composition, source, magnetic order
"Mn(IO3)2 (collinear, slightly canted, weak ferromagnetic moment)", measured, antiferromagnetic